Laboratory data

compound & method & band gap [eV] \\
\hline
Tl2SnS3 (monoclinic) & experiment & 1.44 \\
ZnO (P63mc, film, wurtzite, direct, critical-point fit, spectroscopic ellipsometry) & experiment & 3.36 \\
GaSb (F-43m, zinc blende, direct, 300 K) & experiment & 0.73 \\
K0.33MoO3 (red bronze) & experiment & 0.5 \\
CuGaS2 & experiment & 2.49 \\
KI (film, direct, Γ8- to Γ6+ interband transition, UV optical absorption, 10 K) & experiment & 6.3 \\
CuLa3GeS7 (hexagonal, approximate) & experiment & 2.57 \\
AgSbS2 & experiment & 1.72 \\
MnP4 (P-1, triclinic 6-layer (6L), thermal gap, twice the resistivity activation energy, resistivity vs temperature, 300 to 420 K) & experiment & 0.54 \\
ZnS (n-type) & experiment & 3.6 \\
BaTiO3 (perovskite) & experiment & 3.22 \\
MgO (Fm-3m, rocksalt) & experiment & 7.83 \\
TiO2 (Pbca, brookite) & experiment & 2.96 \\
Zr0.8Y0.2O1.9 (cubic, approximate value, yttria-stabilized zirconia) & experiment & 5.1 \\
AlSb (F-43m, zincblende, considerable uncertainty, 300 K) & experiment & 1.5 \\
SiC (6H) & experiment & 3.05 \\